Experimental results

formula & method & static permittivity \\
\hline
CuSO4(H2O) (monoclinic, at 1.6 MHz) & experiment & 7 \\